Values from experiment

KIO3 (triclinic, upper limit of ferroelectric range) | measured | ferroelectric Curie temperature 212 °C
BaTiO3 (first-order cubic-tetragonal transition, with thermal hysteresis) | measured | ferroelectric Curie temperature 130 °C
BaTiO3 (ceramic, hot-pressed at 1360 C, 10 MPa, grain size 4.6 um) | measured | ferroelectric Curie temperature 106.5 °C
Ba2NaNb5O15 (tungsten bronze) | measured | ferroelectric Curie temperature 585 °C
Ba0.995La0.005TiO3 (ceramic, 0.5 mol% La-doped BaTiO3, liquid-phase doping) | measured | ferroelectric Curie temperature 109 °C
(Eu0.1Gd0.9)2(MoO4)3 | measured | ferroelectric Curie temperature 157 °C
((K0.49Na0.49Li0.02)(Nb0.8Ta0.2)O3)0.95(CaZrO3)0.05 (ceramic, 001-textured, F001 90%) | measured | ferroelectric Curie temperature 192 °C
BaTiO3 (perovskite, tetragonal) | measured | ferroelectric Curie temperature 120 °C
KNbO3 (perovskite, cubic to tetragonal, on cooling) | measured | ferroelectric Curie temperature 435 °C
(K0.5Na0.5NbO3)0.97(CaTiO3)0.03 (ceramic, 98% dense, morphotropic phase boundary composition) | measured | ferroelectric Curie temperature 333 °C
Pb(Mg0.33Nb0.67)O3 (from permittivity maximum at 1 kHz) | measured | ferroelectric Curie temperature -15 °C
BaTi0.9Zr0.1O3 (ceramic, approximate, coarse-grained, sintered at 1500 C, tetragonal-cubic transition) | measured | ferroelectric Curie temperature 90 °C
Pb0.975Sr0.02K0.005(Zr0.51Ti0.49)0.985Nb0.015O3 (ceramic) | measured | ferroelectric Curie temperature 354 °C
Ba4Na2Nb10O30 (tungsten bronze, quenched from 1300 C) | measured | ferroelectric Curie temperature 552 °C
LiTaO3 (trigonal, congruent composition) | measured | ferroelectric Curie temperature 610 °C
BaZr0.08Ti0.92O3 (ceramic) | measured | ferroelectric Curie temperature 99 °C